Experimental results

According to lab measurements, TaAl3 (298 K) has a formation enthalpy of -26.1 kcal/mol.

According to lab measurements, Mg2SiO4 (forsterite) has a formation enthalpy of -519.8 kcal/mol.

According to lab measurements, Tl2CrO4 (298 K) has a formation enthalpy of -225.8 kcal/mol.

According to lab measurements, LiCl (298 K) has a formation enthalpy of -93.8 kcal/mol.

According to lab measurements, CoSO4 (298 K) has a formation enthalpy of -216.6 kcal/mol.

In the laboratory, KF (Fm-3m, rock salt) shows a formation enthalpy of -134 kcal/mol.

According to lab measurements, PdCl2 (298 K) has a formation enthalpy of -41 kcal/mol.

According to lab measurements, TeO2 (Pbca, tellurite) has a formation enthalpy of -77.1 kcal/mol.

In the laboratory, Cr5Si3 (298 K) shows a formation enthalpy of -50.5 kcal/mol.

In the laboratory, Cu(NO3)2 (291 K) shows a formation enthalpy of -73.1 kcal/mol.

According to lab measurements, PdO (298 K) has a formation enthalpy of -27.6 kcal/mol.

In the laboratory, K2PtCl6 (298 K) shows a formation enthalpy of -299.5 kcal/mol.